Measurements on K2Pb2Ge2O7 (P-3, for Pb-O) yield a bond length of 2.1 Å.
By experiment, one obtains for SnPO3F (P21/c, shortest of several Sn-O distances, for Sn-O) a bond length of 2.1 Å.
Measurements on P4N4Cl8 (P42/n, K form, tetragonal, metastable cyclic tetramer, molecular crystal, for P-N) yield a bond length of 1.6 Å.
By experiment, one obtains for ICl2SbCl6 (tetragonal, terminal Cl in anion, for Sb-Cl) a bond length of 2.3 Å.
By experiment, one obtains for LaP (Fm-3m, NaCl type, for La-P) a bond length of 3 Å.
Measurements on MnCr2S4 (Fd-3m, spinel, for Mn-S) yield a bond length of 2.4 Å.
By experiment, one obtains for Ba2CuF6 (C2/m, shorter of two Cu-F distances, for Cu-F) a bond length of 1.9 Å.
By experiment, one obtains for As (R-3m, arsenic type (A7), for As-As, 298 K) a bond length of 2.5 Å.
Measurements on ReP4 (orthorhombic, average over the six metal-P bonds, for Re-P) yield a bond length of 2.4 Å.
By experiment, one obtains for ReCl4 (ZrCl4 type, shortest of the inequivalent bonds, for Re-Cl) a bond length of 2.3 Å.
By experiment, one obtains for Al2Si2O5(OH)4 (nacrite, mean over the six bonds of site Al1, for Al-O) a bond length of 1.9 Å.
Measurements on Rb (for Rb-Rb) yield a bond length of 4.9 Å.
Measurements on Zn2SiO4 (R-3, willemite, mean of tetrahedron, for Si-O) yield a bond length of 1.6 Å.
Measurements on BaCrO3 (R-3m, 27R, Cr(1)-O(2), for Cr-O) yield a bond length of 2 Å.
By experiment, one obtains for Dy7C2I12 (R-3, shortest, cluster Dy, for Dy-I, 293 K) a bond length of 3 Å.
Measurements on Cu1.8Mo6S8 (P-1, triclinic, mean distance, for Mo-S, 250 K) yield a bond length of 2.5 Å.
Measurements on Sr2P2O7 (α, mean over all PO4 tetrahedra, for P-O) yield a bond length of 1.5 Å.
By experiment, one obtains for SiO2 (for Si-O) a bond length of 1.6 Å.
By experiment, one obtains for CuS (hP12, shortest Cu-S distance, for Cu-S) a bond length of 2.2 Å.
Measurements on Ce(CrO4)2(H2O)2 (O bound to Ce, one of three distances, for Cr-O) yield a bond length of 1.7 Å.
Measurements on Ca2Al2SiO7 (P-421m, melilite, tetrahedral 2a site, for Al-O) yield a bond length of 1.8 Å.
Measurements on Nb3S4 (within zigzag metal chains, for Nb-Nb) yield a bond length of 2.9 Å.
By experiment, one obtains for H2O (F-43m, ice Ic (cubic), between hydrogen-bonded molecules, for O-O, 143 K) a bond length of 2.8 Å.
Measurements on LiH(HSO4)2(H2SO4)2 (mean, unprotonated O, H2SO4 tetrahedra, for S-O) yield a bond length of 1.4 Å.
By experiment, one obtains for Fe4Si2Zr (P42/mnm, for Zr-Fe) a bond length of 3 Å.
Measurements on TlAlF4 (P4/mmm, for Tl-F) yield a bond length of 2.9 Å.
Measurements on Cd (hP2, for Cd-Cd, 298 K) yield a bond length of 3 Å.
By experiment, one obtains for RuAs2 (loellingite, two of the six metal-anion bonds, for Ru-As, 298 K) a bond length of 2.4 Å.
By experiment, one obtains for Ag2CO3 (mean Ag-O distance, for Ag-O) a bond length of 2.3 Å.
By experiment, one obtains for Al0.32Ga0.68N (film, wurtzite, for Ga-N) a bond length of 2 Å.
By experiment, one obtains for YBa2Cu3O7 (orthorhombic, Ba-O(2) bond, for Ba-O) a bond length of 3 Å.
By experiment, one obtains for Zn2Mo3O8 (hexagonal, for Mo-Mo) a bond length of 2.5 Å.